LaCu5 is a metallic conductor, and has no band gap. Lanthanum lutetium oxide (LaLuO3) is an insulator. Its band gap is 5.6 eV.